{"formula": "Y (P63/mmc, α, hcp)", "source": "experimental", "elastic constant C44 [GPa]": 24.7}
{"formula": "Mo (298 K)", "source": "experimental", "elastic constant C44 [GPa]": 111}
{"formula": "ZnSe (298 K)", "source": "experimental", "elastic constant C44 [GPa]": 39.6}
{"formula": "Re (adiabatic, 298 K)", "source": "experimental", "elastic constant C44 [GPa]": 162.5}
{"formula": "NaBr (240 K)", "source": "experimental", "elastic constant C44 [GPa]": 10.17}
{"formula": "MgO (80 K)", "source": "experimental", "elastic constant C44 [GPa]": 156.73}
{"formula": "Cu0.9583Si0.0417", "source": "experimental", "elastic constant C44 [GPa]": 74.8}
{"formula": "Mg0.94Fe0.06SiO3 (orthorhombic pyroxene, 298 K)", "source": "experimental", "elastic constant C44 [GPa]": 79.7}
{"formula": "Bi12GeO20 (cubic)", "source": "experimental", "elastic constant C44 [GPa]": 23}
{"formula": "Ta (bcc)", "source": "experimental", "elastic constant C44 [GPa]": 82}
{"formula": "H2O (ice I, 257 K)", "source": "experimental", "elastic constant C44 [GPa]": 3.09}
{"formula": "Ti (P63/mmc, hcp, 573 K)", "source": "experimental", "elastic constant C44 [GPa]": 41.4}
{"formula": "Cu0.892Al0.108 (α, adiabatic, 298 K)", "source": "experimental", "elastic constant C44 [GPa]": 78}
{"formula": "Ag0.9378Pd0.0622 (298 K)", "source": "experimental", "elastic constant C44 [GPa]": 48.1}
{"formula": "ZnS (zinc blende, 298 K)", "source": "experimental", "elastic constant C44 [GPa]": 41.2}
{"formula": "Fe (cubic)", "source": "experimental", "elastic constant C44 [GPa]": 117.83}
{"formula": "Ta0.966Mo0.034 (Im-3m, bcc, 300 K)", "source": "experimental", "elastic constant C44 [GPa]": 80.9}
{"formula": "Mg1.84Fe0.16SiO4 (olivine, olivine, 92% forsterite, 298 K)", "source": "experimental", "elastic constant C44 [GPa]": 64.6}
{"formula": "KH2AsO4", "source": "experimental", "elastic constant C44 [GPa]": 10.75}
{"formula": "Ag3AsS3 (trigonal, 298 K)", "source": "experimental", "elastic constant C44 [GPa]": 9}
{"formula": "Ho (hexagonal, 298 K)", "source": "experimental", "elastic constant C44 [GPa]": 25.9}
{"formula": "InSb (F-43m, zinc blende, 300 K)", "source": "experimental", "elastic constant C44 [GPa]": 30.27}
{"formula": "C (Fd-3m, diamond structure)", "source": "experimental", "elastic constant C44 [GPa]": 576.8}
{"formula": "In (adiabatic, 298 K)", "source": "experimental", "elastic constant C44 [GPa]": 6.5}
{"formula": "TbB6 (200 K)", "source": "experimental", "elastic constant C44 [GPa]": 39}
{"formula": "LiTaO3", "source": "experimental", "elastic constant C44 [GPa]": 96}
{"formula": "NaI (Fm-3m, rock salt)", "source": "experimental", "elastic constant C44 [GPa]": 7.2}
{"formula": "Al (fcc, 298 K)", "source": "experimental", "elastic constant C44 [GPa]": 28.4}
{"formula": "Al (293.2 K)", "source": "experimental", "elastic constant C44 [GPa]": 27.83}
{"formula": "Bi12GeO20 (cubic)", "source": "experimental", "elastic constant C44 [GPa]": 25.5}
{"formula": "Na (adiabatic, 298 K)", "source": "experimental", "elastic constant C44 [GPa]": 4.2}
{"formula": "Ge (diamond structure, 298 K)", "source": "experimental", "elastic constant C44 [GPa]": 67.7}